Laboratory data

compound, source, standard entropy [J/(mol K)]
"Tb (hcp, 298 K)", lab-measured, 73.3
Re2O7 (298 K), lab-measured, 207.37
"Na3AlF6 (cryolite, 298 K)", lab-measured, 238
"Er (hcp, 298 K)", lab-measured, 73.1
CaCO3 (298 K), lab-measured, 92.6
MnBr2 (298 K), lab-measured, 138
Cr2O3, lab-measured, 81.2
"LuF3 (orthorhombic, 298.15 K)", lab-measured, 94.83
VN (298 K), lab-measured, 37.24
BaO (298 K), lab-measured, 70.2
"RuO4 (monoclinic, 298 K)", lab-measured, 141
"CaO (lime, 298 K)", lab-measured, 38.21
CoI2 (298 K), lab-measured, 153
Sb4O6 (298.15 K), lab-measured, 221
KI (cubic), lab-measured, 104
CaCl2(H2O)6, lab-measured, 284.9
"CoI2 (hexagonal, 298 K)", lab-measured, 153.1
"SrSO4 (celestite, 298.15 K)", lab-measured, 118
SiO2 (298 K), lab-measured, 41.84
Li2B4O7 (298 K), lab-measured, 156
Cr (298.15 K), lab-measured, 23.66
CoSO4 (298 K), lab-measured, 118
FeS (298 K), lab-measured, 60.4
CdS (298 K), lab-measured, 74